Laboratory data

## Ba (bcc, 298 K)
Lab-measured results
unit cell: a = 5.019 Å